Experimental results

## K0.45Sr0.55La0.06Nb1.73O5.19 (tetragonal tungsten bronze, nominal melt composition)
Measured results
ferroelectric Curie temperature: 59 °C

## SrBi4Ti4O15 (approximate value)
Measured results
ferroelectric Curie temperature: 530 °C

## (LiNbO3)0.226(BaNb2O6)0.774 (TPTB (tungsten bronze type))
Measured results
ferroelectric Curie temperature: 612 °C

## (NH4)2SO4 (approximate, on cooling)
Measured results
ferroelectric Curie temperature: -50 °C

## LiTaO3 (R3c, congruent composition)
Measured results
ferroelectric Curie temperature: 605 °C

## Bi2NbO5F
Measured results
ferroelectric Curie temperature: 30 °C

## K3Li2Nb5O15 (film, epitaxial sputtered film)
Measured results
ferroelectric Curie temperature: 460 °C

## SrBi2Nb2O9 (ceramic, temperature of permittivity maximum)
Measured results
ferroelectric Curie temperature: 341 °C

## GeTe (rhombohedral to cubic NaCl-type transition)
Measured results
ferroelectric Curie temperature: 400 °C

## LiFe0.5Ta0.5O2F
Measured results
ferroelectric Curie temperature: 580 °C

## BaTiO3 (perovskite, approximate)
Measured results
ferroelectric Curie temperature: 130 °C

## BaTiO3 (flux-grown crystals, approximate)
Measured results
ferroelectric Curie temperature: 120 °C

## Pb(Zr0.7Ti0.3)O3 (ceramic)
Measured results
ferroelectric Curie temperature: 300 °C

## KIO3 (phase II (monoclinic) to paraelectric phase I (trigonal))
Measured results
ferroelectric Curie temperature: 212 °C

## Bi0.7Ba0.3Fe0.7Ti0.3O3 (ceramic, coarse-grained)
Measured results
ferroelectric Curie temperature: 503 °C

## PrBi4Ti3FeO15 (layer-structure oxide, ferroelectricity marked uncertain)
Measured results
ferroelectric Curie temperature: 740 °C

## PbZr0.53Ti0.47O3 (ceramic)
Measured results
ferroelectric Curie temperature: 400 °C

## LiTaO3 (congruent composition, 48.5 mol% Li2O, approximate)
Measured results
ferroelectric Curie temperature: 600 °C

## PbTiO3 (tetragonal)
Measured results
ferroelectric Curie temperature: 495 °C

## WO3 (on heating, to antiferroelectric phase)
Measured results
ferroelectric Curie temperature: -10 °C

## Sr0.25Ba0.75Nb2O6 (tungsten bronze, approximate)
Measured results
ferroelectric Curie temperature: 200 °C

## BaTiO3 (ceramic, 1.0 wt% Ho additive)
Measured results
ferroelectric Curie temperature: 128 °C

## PbNb2O6 (ceramic, about 96% dense)
Measured results
ferroelectric Curie temperature: 540 °C

## PbNb2O6
Measured results
ferroelectric Curie temperature: 560 °C

## Pb(Zr0.35Ti0.65)O3 (ceramic)
Measured results
ferroelectric Curie temperature: 433.5 °C

## Na0.82Cd0.18NbO3.09 (ceramic)
Measured results
ferroelectric Curie temperature: 210 °C

## BaTiO3 (tetragonal, tetragonal to cubic, approximate)
Measured results
ferroelectric Curie temperature: 120 °C

## PbNb4O11
Measured results
ferroelectric Curie temperature: 660 °C

## Bi2TaO5F (Aurivillius (m = 1))
Measured results
ferroelectric Curie temperature: 10 °C

## Bi3.25Er0.75Ti3O12 (film, bismuth-layered perovskite, at 1 MHz, diffuse transition)
Measured results
ferroelectric Curie temperature: 420 °C

## Bi0.5Na0.5TiO3 (ceramic, perovskite)
Measured results
ferroelectric Curie temperature: 315 °C

## Bi4Ti3O12 (ceramic)
Measured results
ferroelectric Curie temperature: 650 °C